{"formula": "Ni(IO3)2", "source": "measured", "standard entropy [J/(mol K)]": 213}
{"formula": "Al2O3 (298 K)", "source": "measured", "standard entropy [J/(mol K)]": 51}